Table 3. Bandgap of some solids
Material	Eg (eV)
Gd2O3	5.3
HgO	2.2